Values from experiment

In the laboratory, BaSO4 (barite) shows a density of 4.6 g/cm³.

According to lab measurements, LiI (Tl-doped) has a density of 4.06 g/cm³.

In the laboratory, OsB2 (orthorhombic, theoretical density from lattice) shows a density of 12.83 g/cm³.

According to lab measurements, Mg (at STP) has a density of 1.738 g/cm³.

According to lab measurements, Ca2Al2Si3O10(OH)2 (prehnite) has a density of 2.908 g/cm³.

According to lab measurements, CuI (cubic) has a density of 5.63 g/cm³.

In the laboratory, SrAl4O7 (Cmme, β, orthorhombic, X-ray density, phase prepared at high pressure) shows a density of 4.84 g/cm³.

According to lab measurements, Ag0.904Cd0.096 has a density of 10.3 g/cm³.